Measured properties

Pb5(SiO4)(VO4)2 (hexagonal, X-ray density, 298 K) by measurement -> density 7.02 g/cm³
Na3PO4(H2O)12 by measurement -> density 1.6 g/cm³
NiFe2O4 (Fd-3m, spinel, 298 K) by measurement -> density 5.38 g/cm³
Rb3Mn2Cl7 (I4/mmm, Sr3Ti2O7 type) by measurement -> density 3.04 g/cm³
Dy6Ge2.5S14 (hexagonal, Dy6Ge2.5S14 type) by measurement -> density 5.59 g/cm³
Sb2Te3 (rhombohedral) by measurement -> density 6.44 g/cm³
Ca8(HPO4)2(PO4)4(H2O)5 (P-1, triclinic) by measurement -> density 2.61 g/cm³
SrTiO3 (cubic, 298 K) by measurement -> density 5.1 g/cm³
CuI (373 K) by measurement -> density 5.648 g/cm³
MgO (periclase, listed as specific gravity) by measurement -> density 3.56 g/cm³
CdGd2Se4 (I-43d, Th3P4 type) by measurement -> density 6.94 g/cm³
CdAs2 (I4122, tetragonal) by measurement -> density 5.88 g/cm³
Te (298 K) by measurement -> density 6.232 g/cm³
Cu2O (Pn-3m, cuprite, mineral specific gravity) by measurement -> density 6.1 g/cm³
Ag2BrNO3 (Pnma) by measurement -> density 5.2 g/cm³
CaBa(CO3)2 (alstonite, calculated from X-ray cell) by measurement -> density 3.67 g/cm³
CoB (specific gravity, 291 K) by measurement -> density 7.25 g/cm³
ZnTiO3 by measurement -> density 5.16 g/cm³
Cu(H2O)6GaF5(H2O) (monoclinic) by measurement -> density 2.2 g/cm³
LiCoO2 (layered, theoretical (crystallographic) density) by measurement -> density 5.1 g/cm³
Ca3Mn4(OH)6(H2O)3(PO4)4 (C2/c, robertsite, calculated from cell) by measurement -> density 3.05 g/cm³
Al2O3 by measurement -> density 3.98 g/cm³
GdC2 by measurement -> density 6.94 g/cm³
SiO2 (fibrous SiO2 (orthorhombic), approximate) by measurement -> density 1.97 g/cm³
EuCl3 (hexagonal, 298 K) by measurement -> density 4.41 g/cm³
NaCl (cubic) by measurement -> density 2.16 g/cm³
CoAs2 (deformed marcasite, monoclinic, 299 K) by measurement -> density 7.479 g/cm³
Cr (given as specific gravity, 293 K) by measurement -> density 7.2 g/cm³
GeS2 (287 K) by measurement -> density 2.94 g/cm³
Ag2MnSnS4 (monoclinic, calculated from X-ray cell) by measurement -> density 4.56 g/cm³
AgCl (chlorargyrite) by measurement -> density 5.552 g/cm³
Ag (polycrystal, drawn wire) by measurement -> density 10.369 g/cm³